Task: give the experimental result for SiO2 (at 633 nm, α-quartz, r11, unclamped).
Answer: Pockels coefficient -0.445 pm/V

Task: give the experimental result for LiNbO3 (r33).
Answer: Pockels coefficient 32.5 pm/V

Task: give the experimental result for InP (r41).
Answer: Pockels coefficient -1.4 pm/V

Task: give the experimental result for GaAs (at 1080 nm, Cr-doped).
Answer: Pockels coefficient 1.2 pm/V

Task: give the experimental result for CdS (at 633 nm, hexagonal, r_c = r33 - (n1/n3)^3 r13, unclamped, above low-frequency space-charge relaxation).
Answer: Pockels coefficient 5 pm/V

Task: give the experimental result for LiTaO3 (at 633 nm, r13, unclamped).
Answer: Pockels coefficient 8 pm/V

Q: What Pockels coefficient has been measured for LiNbO3 (at 3390 nm, r22, clamped)?
A: 3.1 pm/V.

Q: What Pockels coefficient has been measured for ZnS (at 633 nm, cubic, r41, unclamped, melt grown)?
A: -1.9 pm/V.

Task: give the experimental result for KNbO3 (at 632.8 nm, orthorhombic mm2, r33, clamped).
Answer: Pockels coefficient 34 pm/V

Task: give the experimental result for KNbO3 (at 632.8 nm, orthorhombic mm2, r13, clamped).
Answer: Pockels coefficient 20 pm/V

Q: What Pockels coefficient has been measured for BaTiO3 (r42, 303 K)?
A: 820 pm/V.

Task: give the experimental result for Ag3AsS3 (R3c, at 633 nm, proustite, r51, unclamped).
Answer: Pockels coefficient 3.4 pm/V

Task: give the experimental result for (PbMg0.3333Nb0.6667O3)0.70(PbTiO3)0.30 (effective coefficient r_c, poled along <111>, 298 K).
Answer: Pockels coefficient 107 pm/V

Task: give the experimental result for GaAs (at 10600 nm, cubic (-43m), r41).
Answer: Pockels coefficient 1.51 pm/V

Task: give the experimental result for KNbO3 (at 632.8 nm, r223, clamped).
Answer: Pockels coefficient 7.1 pm/V

Task: give the experimental result for LiNbO3 (at 633 nm, r22, 298 K).
Answer: Pockels coefficient 3.4 pm/V

Q: What Pockels coefficient has been measured for K3Li2Nb5O15 (at 633 nm, tetragonal tungsten bronze, effective coefficient rc, field along c)?
A: 68 pm/V.

Task: give the experimental result for ZnSe (at 10600 nm, cubic, point group -43m, r41).
Answer: Pockels coefficient 2.2 pm/V

Q: What Pockels coefficient has been measured for NH4H2PO4 (r41, unclamped (low frequency), 298 K)?
A: 24 pm/V.

Q: What Pockels coefficient has been measured for KH2PO4 (tetragonal (-42m), r63, low frequency)?
A: -10.5 pm/V.

Task: give the experimental result for LiNbO3 (at 633 nm, r13, low frequency, unclamped).
Answer: Pockels coefficient 9.6 pm/V

Q: What Pockels coefficient has been measured for GaAs (F-43m, zincblende, r41, 300 K)?
A: 1.2 pm/V.

Q: What Pockels coefficient has been measured for CdTe (F-43m, at 23350 nm, zincblende, r41, unclamped)?
A: 5.5 pm/V.

Q: What Pockels coefficient has been measured for LiNbO3 (point group 3m, r33, 298 K)?
A: 30.8 pm/V.

Task: give the experimental result for BaB2O4 (beta, r_c = r33-(no/ne)^3 r13, unclamped, magnitude).
Answer: Pockels coefficient 0.17 pm/V

Task: give the experimental result for LiNbO3 (at 633 nm, r42, clamped, at 250 MHz).
Answer: Pockels coefficient 28 pm/V

Q: What Pockels coefficient has been measured for Bi12GeO20 (at 666 nm, r41, unclamped)?
A: 3.32 pm/V.

Q: What Pockels coefficient has been measured for KH2PO4 (r63, unclamped)?
A: 10 pm/V.

Task: give the experimental result for LiNbO3 (at 633 nm, 3m, r22, clamped (high frequency)).
Answer: Pockels coefficient 3.4 pm/V

Task: give the experimental result for GdCa4O(BO3)3 (at 632.8 nm, r51, unclamped, 298 K).
Answer: Pockels coefficient 0.7 pm/V

Q: What Pockels coefficient has been measured for Bi12SiO20 (at 633 nm, r41)?
A: 4.25 pm/V.

Q: What Pockels coefficient has been measured for GaAs (at 10600 nm, r41, unclamped, 298 K)?
A: -1.51 pm/V.